composition	Debye temperature (experimental) [K]
WC	453
Mn (γ, calorimetric)	370
Fe (Im-3m, α, bcc)	467
ZnO (P63mc, wurtzite, calorimetric, 300 K)	440
Si (295 K)	700
CsCl (Pm-3m, CsCl type, Hill average from single-crystal constants, elastic, 293 K)	159.6
Ba8Cd7.6Ge38.4 (type-I clathrate, diffraction)	251
Th	170
NbC0.479 (calorimetric)	464
Ba8Zn7Si39 (type-I clathrate)	205
Sm (low-temperature limit (0 K))	169
Ag (fit of heat capacity over whole temperature range, calorimetric)	220
W (bcc)	400
MgO (periclase, from room-temperature elastic moduli, elastic, 298 K)	936
Cd (at T about half the Debye temperature, calorimetric)	165
V (fitted to heat capacity near half the Dulong-Petit value, calorimetric)	390
Sn (β (white), 0 K)	196
LiF (Fm-3m, rocksalt, low-temperature value, calorimetric)	732
Sb (rhombohedral, calorimetric)	210
CdSnAs2 (T to 0 K)	234.4
RbI (Fm-3m, NaCl type)	115
NaBr (Fm-3m, NaCl type, calorimetric)	240
Te (trigonal, in the basal plane)	140
Y (low-temperature value)	256